Reported measurements

composition, source, unit cell
"ThSe2 (PbCl2 type, Pmnb setting)", lab-measured, b = 7.629 Å
"Gd (α, hP2, 298 K)", lab-measured, "a = 3.634 Å, c = 5.781 Å"
"VO1.79F0.21 (P42/mnm, rutile)", lab-measured, "a = 4.569 Å, c = 2.886 Å"
Cu2NiSnS4 (cubic), lab-measured, a = 5.425 Å